composition	Néel temperature (measured) [K]
NiBr2(NH3)6	0.61
CrN	286
Ca3Ru2O7 (Cmc21)	56
NaMn7O12 (B-site Mn ordering, canted E-type)	125
TbSb (Fm-3m, NaCl type)	16.5
CaFe2As2 (first-order, coincident with tetragonal-orthorhombic transition)	169
Ce7Ni3	1.8
RbFe(MoO4)2 (zero field)	3.9